Experiments find that Ca5(PO4)3Cl (P63/m, at 589 nm, chlorapatite, hexagonal, in the basal plane) has a refractive index of 1.668.
Experiments find that CaCO3 (R-3c, at 589 nm, calcite, mean of ordinary and extraordinary indices) has a refractive index of 1.601.
Experiment gives HgS (at 589 nm, cinnabar, birefringent crystal) a refractive index of 2.905.
Experiment gives NaCl (mid-IR optics) a refractive index of 1.49.
Experiments find that Pb3AlF9(H2O) (at 589 nm, aravaipaite, least principal value) has a refractive index of 1.678.
Experiments find that Ca3Al2Si3O12 (at 589 nm, grossular (garnet)) has a refractive index of 1.73.
Experiment gives LuAlO3 (at 632.8 nm, perovskite, Pbnm, 1% Nd-doped, along b) a refractive index of 1.93.
Experiments find that SiO2 (at 4000 nm, α-quartz, in the basal plane, 298 K) has a refractive index of 1.466.
Experiments find that GaAs (at 900 nm, cubic (-43m)) has a refractive index of 3.6.
Experiment gives U2V6O21(H2O)15 (at 589 nm, uvanite) a refractive index of 1.879.
Experiments find that Mn2NaH(SiO3)3 (at 589 nm, serandite, middle principal value) has a refractive index of 1.682.
Experiment gives KCl (at 500 nm) a refractive index of 1.49.
Experiments find that CaCO3 (Pnma, at 589 nm, aragonite, natural, analysed, nearly pure, greatest principal value) has a refractive index of 1.6849.
Experiment gives SiC (F-43m, at 589 nm, β, cubic) a refractive index of 2.65.
Experiment gives Cs6Th(SO4)5(H2O)3 (middle principal value) a refractive index of 1.528.
Experiments find that Ca2P6O17 (at 589 nm, greatest principal value) has a refractive index of 1.513.
Experiment gives Na2Ca(CO3)2 (P63/mmc, at 589 nm, zemkorite, along c) a refractive index of 1.513.
Experiments find that BaCl2(H2O)2 (monoclinic, anisotropic crystal) has a refractive index of 1.646.
Experiments find that Si (at 10000 nm, 293 K) has a refractive index of 3.417.
Experiment gives TiO2 (P42/mnm, at 700 nm, rutile, fully oxidized, in the basal plane) a refractive index of 2.548.
Experiment gives K3(UO2)2F7(H2O)2 (at 589 nm, middle principal value) a refractive index of 1.459.
Experiments find that Na2Ca3Si6O16 (at 589 nm, orthorhombic, greatest principal value) has a refractive index of 1.579.
Experiment gives CaAl2Si2O8 (at 589 nm, biaxial negative form, greatest principal value) a refractive index of 1.5903.
Experiments find that Na2CO3(H2O)10 (at 589 nm, soda (natron), least principal value) has a refractive index of 1.405.
Experiment gives UO2(NO3)2(H2O)6 (at 589 nm, orthorhombic, single value listed) a refractive index of 1.4967.
Experiment gives Ca3SiO5 (at 589 nm, triclinic, least principal value, 298 K) a refractive index of 1.7139.
Experiments find that Al2SiO5 (andalusite, single value for birefringent gem) has a refractive index of 1.64.
Experiment gives Ca12Al14O33 (cubic, anhydrous) a refractive index of 1.616.
Experiments find that W (at 1060 nm, 298 K) has a refractive index of 3.04.
Experiment gives LiNbO3 (point group 3m, in the basal plane) a refractive index of 2.29.
Experiment gives CaSnOSiO4 (at 589 nm, greatest principal value) a refractive index of 1.799.
Experiments find that Mg(OH)2 (P-3m1, at 589 nm, brucite, along c) has a refractive index of 1.585.